composition	gap (negative if inverted) (lab-measured) [eV]
SnTe (Fm-3m, rock salt, inverted, at L point)	-0.18
Cd3As2 (low temperature, end point of alloy series)	-0.1
HgSe (F-43m, sphalerite, 298 K)	-0.1
HgTe (F-43m, zinc blende, 0 K)	-0.28